Experimental results

Measurements on Al (film, at 644 nm, evaporated) yield a reflectance of 89.5 %. By experiment, one obtains for Pd (film, at 616 nm) a reflectance of 72.3 %. Measurements on MnS (at 589 nm, alabandite) yield a reflectance of 21 %. By experiment, one obtains for Ag (at 190.2 nm, 295 K) a reflectance of 24.5 %. By experiment, one obtains for Fe2O3 (R-3c, at 589 nm, hematite, along c) a reflectance of 25.1 %. Measurements on Ag (film, at 400 nm) yield a reflectance of 94.8 %. By experiment, one obtains for AgHgAsS3 (C2/c, at 640 nm, laffittite, R1, lower of two polarisations) a reflectance of 27.1 %. Measurements on Hf (at 413 nm) yield a reflectance of 55 %. By experiment, one obtains for Bi (at 546 nm, trigonal, R1, lower of two polarised values, in air) a reflectance of 59.8 %. Measurements on Au (film, at 1500 nm, freshly evaporated mirror coating) yield a reflectance of 99 %. By experiment, one obtains for C (Fd-3m, at 1500 nm, diamond, natural diamond) a reflectance of 16.76 %. Measurements on Cu7Te5 (at 580 nm, rickardite, R1 polarisation) yield a reflectance of 20.2 %. By experiment, one obtains for Ni3S4 (Fd-3m, at 400 nm, natural mineral, polished section) a reflectance of 41.4 %. By experiment, one obtains for Al (at 600 nm, polished surface) a reflectance of 89 %. By experiment, one obtains for Bi2S3 (Pnma, at 400 nm, bismuthinite, R2, higher of two polarisations) a reflectance of 49.6 %. By experiment, one obtains for Mg (P63/mmc, at 9000 nm, hcp) a reflectance of 93 %. By experiment, one obtains for Si (4.5e+19 carriers per cm³, at 2050 nm, n-type, heavily Sb-doped, 298 K) a reflectance of 29.2 %. By experiment, one obtains for Pb (Fm-3m, at 580 nm, fcc, polished section, native lead) a reflectance of 50.4 %. By experiment, one obtains for CdSb (at 2000 nm, unpolarised light, practically constant over 1-3 um) a reflectance of 42 %. By experiment, one obtains for FeAsS (at 420 nm, arsenopyrite, minimum) a reflectance of 49 %. Measurements on Al (film, at 400 nm) yield a reflectance of 92.6 %. Measurements on Au (at 589 nm) yield a reflectance of 85.5 %. Measurements on CuAgSe (at 400 nm, eucairite, R1, polished section) yield a reflectance of 34.7 %. By experiment, one obtains for Be (film, at 491.6 nm, evaporated film, possibly containing oxide or nitride) a reflectance of 42 %.